compound	extinction coefficient (experimental)
Pt (at 441 nm, electrolytic)	3.2